| Crystal | Eg (eV) |
|---|---|
| ZrZn₂ | 0 |
| ZrBe₁₃ | 0 |
| Zr₃Bi | 0 |
| zirconium trialuminide (ZrAl₃) | 0 |